{"formula": "Ge (shallow acceptor, for Tl)", "source": "measured", "defect level above the valence band [eV]": 0.0131}
{"formula": "SiC (P63mc, 6H, acceptor, thermal ionisation energy, for Al)", "source": "measured", "defect level above the valence band [eV]": 0.27}